Laboratory data

formula, source, density [g/cm³]
"PbMoO4 (I41/a, wulfenite)", experimental, 6.829
GaI3, experimental, 4.5
"Tl4SnS4 (monoclinic, calculated from lattice parameters)", experimental, 6.91
U (298 K), experimental, 19.3
"Co3(AsO4)2(H2O)8 (C2/m, erythrite, from X-ray cell)", experimental, 3.14
"YbB12 (Fm-3m, UB12 type)", experimental, 4.824
Rb4CaV10O28(H2O)11, experimental, 2.47
Er3Ge1.5S7 (hexagonal), experimental, 5.948
"Ca(IO3)2 (P21/c, lautarite)", experimental, 4.519
CeO2 (cubic), experimental, 7.211
NiCO3, experimental, 4.388
"ThO2 (ceramic, true density)", experimental, 10
"WCl2 (powder, described as amorphous powder)", experimental, 5.436
"Mo3Ge (Pm-3n, cubic)", experimental, 9.7
"S (monoclinic (S8), 368.55 K)", experimental, 1.93
SrH2, experimental, 3.27
"LiCaAlF6 (P-31c, Cr-doped)", experimental, 2.989
LuN, experimental, 11.6
"Tb2GeSe5 (α, tetragonal)", experimental, 6.5
"Ni0.973W0.027 (polycrystal, 293 K)", experimental, 9.28
"B(OH)3 (P-1, sassolite)", experimental, 1.45
"(UO2)8(SO4)(OH)14(H2O)13 (P21, jachymovite)", experimental, 4.79
"Na3AlTi3Si6O21(H2O)3 (vinogradovite, natural mineral, Kovdor)", experimental, 2.85
"TiO2 (P42/mnm, powder, rutile, typical pigment grade)", experimental, 4.2
"K2Ca2Cu(SO4)4(H2O)2 (leightonite, specific gravity)", experimental, 2.95
"Al2SiO5 (sillimanite, specific gravity of mineral)", experimental, 3.23
"Mn5Si5O15 (P-1, vittingeite, calculated from cell and empirical composition)", experimental, 3.737
Sb (specific gravity relative to water), experimental, 6.69
"H2O (hexagonal ice, 273 K)", experimental, 0.9174
Pt (fcc), experimental, 21.47
SnO2 (cassiterite), experimental, 6.8
"LiHo3GeS7 (hexagonal, X-ray density)", experimental, 5.556